Values from experiment

| composition | unit cell, experimental |
|---|---|
| K2S4 (triclinic cell) | a = 6.88 Å, b = 12.284 Å, c = 13.837 Å |